## ZnO (representative bulk value)
Lab-measured results
static permittivity: 10.9

## Al2O3 (ceramic, at 1 MHz, 99.5% purity alumina)
Lab-measured results
static permittivity: 9.8

## BiNbO4 (ceramic, microwave, with 0.4 wt% B2O3 sintering aid, sintered 960 C)
Lab-measured results
static permittivity: 41.5

## LiGaO2 (unclamped, eps22, along b)
Lab-measured results
static permittivity: 6.18

## Ba3ZnTa2O9 (ceramic, perovskite, microwave, sintered 1350 C, 2 h)
Lab-measured results
static permittivity: 29.6

## Sr(Gd0.5Ta0.5)O3 (ceramic, microwave frequency)
Lab-measured results
static permittivity: 30

## LiNbO3 (clamped, 20-250 MHz, along c, 298 K)
Lab-measured results
static permittivity: 28

## Al2O3 (R-3c, ceramic, α, at 1 kHz, 99.9% pure, grain size 1-6 um, 298 K)
Lab-measured results
static permittivity: 9.9

## Ba3Ni0.35Zn0.65Nb2O9 (ceramic, microwave)
Lab-measured results
static permittivity: 35

## RbF (at 1 kHz, 293 K)
Lab-measured results
static permittivity: 6.5

## Al2.1O3 (film, at 1 MHz, RF sputtered at 300 C)
Lab-measured results
static permittivity: 9.96

## TiO2 (P42/mnm, rutile, at 10 kHz-1 MHz, in the basal plane, 300 K)
Lab-measured results
static permittivity: 86